[experimental] Si (for Cu): defect level below the conduction band = 0.5 eV
[experimental] GaN (donor, electron-irradiated n-type, for N vacancy): defect level below the conduction band = 0.06 eV
[experimental] GaP (deep donor, P site, for O): defect level below the conduction band = 0.89 eV
[experimental] CdF2 (Fm-3m, fluorite, donor, Sm on Cd site, for Sm): defect level below the conduction band = 0.085 eV
[experimental] Si (double donor, 0/++ occupancy level of negative-U centre, for oxygen-related thermal double donor): defect level below the conduction band = 0.32 eV